[experimental] MnBi (P63/mmc, NiAs type, low-temperature phase): Curie temperature = 639 K
[experimental] Fe3Sn (hexagonal): Curie temperature = 743 K
[experimental] La1.2Sr1.8Mn2O7 (polycrystal, approximate, onset of ferromagnetic and/or canted antiferromagnetic order): Curie temperature = 130 K
[experimental] MnAl0.90Fe0.10F5: Curie temperature = 18 K
[experimental] CrS1.194 (ferrimagnetic, slow-cooled sample): Curie temperature = 305 K
[experimental] La0.85Ba0.15Fe0.10Mn0.90O3 (perovskite, at 0.05 T): Curie temperature = 185 K
[experimental] La0.5Ca0.5MnO3 (approximate): Curie temperature = 250 K
[experimental] CoPt (polycrystal, initially disordered fcc wire, ordering during heating): Curie temperature = 816 K
[experimental] Dy (orthorhombic): Curie temperature = 85 K
[experimental] Sr2CrWO6: Curie temperature = 458 K
[experimental] Pd0.975Mn0.025 (approximate value): Curie temperature = 7 K
[experimental] Ni2MnGa0.88Cu0.12 (polycrystal, coincides with martensitic transition, zero field): Curie temperature = 337 K
[experimental] Sr3Fe2WO9 (I4/m, perovskite, weak ferromagnet): Curie temperature = 373 K
[experimental] Tb3Fe5O12: Curie temperature = 568 K
[experimental] Eu3Fe5O12: Curie temperature = 566 K
[experimental] Ho (helix to distorted spiral with ferromagnetic c-axis component): Curie temperature = 20 K
[experimental] Gd3Fe3.5Al1.5O12: Curie temperature = 345 K
[experimental] Sn0.95Co0.05O2 (film, 5% Co-doped dilute magnetic oxide): Curie temperature = 650 K
[experimental] Fe80P16C3B1 (amorphous, as-quenched): Curie temperature = 565 K
[experimental] Y2Fe17: Curie temperature = 302.5 K
[experimental] La0.6Pr0.1Sr0.3MnO3: Curie temperature = 329 K
[experimental] Lu3Fe5O12 (Ia-3d, garnet): Curie temperature = 549 K
[experimental] CoS2 (Pa-3, pyrite, approximate): Curie temperature = 120 K
[experimental] Ni0.585Fe0.39Mn0.025: Curie temperature = 852 K